Values from experiment

| composition | unit cell, experimental |
|---|---|
| CrHo2S4 (orthorhombic) | a = 12.63 Å, b = 12.56 Å, c = 7.58 Å |
| HgTe (F-43m, zinc blende) | a = 6.46 Å |
| CaAl3(PO4)(SO4)(OH)6 (woodhouseite) | a = 6.96 Å, c = 16.27 Å |
| Rh0.103Cr0.897 (bcc, quenched from 1300 C) | a = 2.91 Å |